Q: What hole mobility has been measured for Ge (heavy-mass holes, 300 K)?
A: 1860 cm²/(V s).

Task: give the experimental result for GaAs (high purity, low field, Hall, 300 K).
Answer: hole mobility 400 cm²/(V s)

Task: give the experimental result for C60 (fullerite, Hall, 298 K).
Answer: hole mobility 0.15 cm²/(V s)

Q: What hole mobility has been measured for YbPtBi (5.2e+20 carriers per cm³, approximate, basically temperature independent up to 300 K, two-carrier semimetal, Hall)?
A: 10 cm²/(V s).

Task: give the experimental result for CdTe (film, p-type, co-sputtered, Hall).
Answer: hole mobility 50.1 cm²/(V s)

Q: What hole mobility has been measured for GaAs (F-43m, zincblende, varies with doping density, 300 K)?
A: 320 cm²/(V s).

Q: What hole mobility has been measured for BiCuSe0.92Te0.08O (polycrystal, 5.4e+18 carriers per cm³, Hall, 298 K)?
A: 3.04 cm²/(V s).

Q: What hole mobility has been measured for Hg0.75Cd0.25Te (film, 1.6e+16 carriers per cm³, p-type, arsenic-doped MOCVD epitaxial layer, Hall, 77 K)?
A: 346 cm²/(V s).

Task: give the experimental result for ZnO (film, As-doped p-type, rf-sputtered, approximate value, Hall, 300 K).
Answer: hole mobility 5 cm²/(V s)

Q: What hole mobility has been measured for C (Fd-3m, film, 2.1e+14 carriers per cm³, diamond, boron-doped, homoepitaxial CVD film, Hall)?
A: 519 cm²/(V s).

Q: What hole mobility has been measured for Ge (lattice mobility, 300 K)?
A: 1900 cm²/(V s).

Q: What hole mobility has been measured for GaP (F-43m, zinc blende, highest observed, p-type, 298 K)?
A: 150 cm²/(V s).

Task: give the experimental result for Ge (high-purity p-type, approximate supplier data sheet value, carriers about 1-4e10 per cm3, Hall, 80 K).
Answer: hole mobility 35000 cm²/(V s)

Q: What hole mobility has been measured for B4C (rhombohedral)?
A: 2 cm²/(V s).

Task: give the experimental result for PbTe (3e+18 carriers per cm³, undoped, p-type, Hall, 300 K).
Answer: hole mobility 650 cm²/(V s)

Q: What hole mobility has been measured for FeSi2 (film, 9e+18 carriers per cm³, β, p-type, epitaxial film, Hall, 298 K)?
A: 104 cm²/(V s).